Measurements on RbI (cubic, 300 K) yield a density of 3.551 g/cm³.

Measurements on NaNO3 (trigonal) yield a density of 2.257 g/cm³.

By experiment, one obtains for Mg3Si2O5(OH)4 (serpentine, monoclinic) a density of 2.55 g/cm³.

By experiment, one obtains for Mo2C (β, theoretical (fully dense)) a density of 9.2 g/cm³.

By experiment, one obtains for AgI (P63mc, iodyrite, hexagonal, 298 K) a density of 5.684 g/cm³.

Measurements on Pb6Sb14S27 (zinkenite, calculated from unit cell) yield a density of 5.22 g/cm³.

By experiment, one obtains for CaC2 (tetragonal) a density of 2.204 g/cm³.

Measurements on Li2O (cubic, 298 K) yield a density of 2.013 g/cm³.

Measurements on Fe2SiO4 (Pnma, fayalite, initial density before shock) yield a density of 4.39 g/cm³.

Measurements on Hg2I2 (specific gravity) yield a density of 7.75 g/cm³.

By experiment, one obtains for S (orthorhombic) a density of 2.05 g/cm³.

By experiment, one obtains for CaTiO3 (perovskite, mineral, listed as specific gravity) a density of 4.01 g/cm³.

By experiment, one obtains for K2Gd2(SO4)4(H2O)2 (289 K) a density of 3.503 g/cm³.

Measurements on Pd (native mineral) yield a density of 11.9 g/cm³.

Measurements on Ca2SiO4(H2O) (second orthorhombic phase ({100} laths)) yield a density of 2.8 g/cm³.

By experiment, one obtains for Au0.622Ag0.378 a density of 16.1 g/cm³.

By experiment, one obtains for Al (99.996% pure) a density of 2.6989 g/cm³.

By experiment, one obtains for Mg2SiO4 (forsterite, specific gravity) a density of 3.22 g/cm³.

Measurements on Rh3Pb2S2 (rhodplumsite) yield a density of 9.85 g/cm³.

Measurements on Cd0.8Zn0.2Te (298 K) yield a density of 5.9 g/cm³.

By experiment, one obtains for B (ceramic) a density of 2.36 g/cm³.

Measurements on Eu (293 K) yield a density of 5.248 g/cm³.

Measurements on NH4ClO4 (solid, printed as specific gravity) yield a density of 1.95 g/cm³.

Measurements on Sn (silvery metallic form) yield a density of 7.31 g/cm³.